Laboratory data

According to lab measurements, Fe0.524V0.476 (P42/mnm, sigma) has a Curie temperature of 203 K.
In the laboratory, La0.667Sr0.333MnO3 (bulk value) shows a Curie temperature of 350 K.
In the laboratory, Pr0.8Dy0.2Ni2 shows a Curie temperature of 22.1 K.
In the laboratory, Ca2CrWO6 (perovskite) shows a Curie temperature of 160 K.
According to lab measurements, Tb0.32Y0.48Sm0.2Fe2 has a Curie temperature of 609 K.
In the laboratory, LiCo0.5Mn1.5O4 (spinel) shows a Curie temperature of 50 K.
According to lab measurements, Cs2AgF4 (layered perovskite) has a Curie temperature of 13.95 K.
In the laboratory, AlDyNi (P-62m, polycrystal, Fe2P type) shows a Curie temperature of 25 K.